Si (n-type, negatively charged vacancy) was studied experimentally, and its vacancy migration energy equals 0.18 eV.